composition & method & bond length [Å] \\
\hline
Be(NO3)2(H2O)4 (I-42d, shorter of two distinct bonds, for N-O) & experiment & 1.24 \\